Task: give the experimental result for Cd3As2 (structural transition, approximate).
Answer: transition pressure 4.7 GPa